{"formula": "ZnO (hexagonal (6mm))", "source": "experimental", "density [g/cm³]": 5.7}
{"formula": "Hf5Si3 (P63/mcm, Mn5Si3 type)", "source": "experimental", "density [g/cm³]": 11}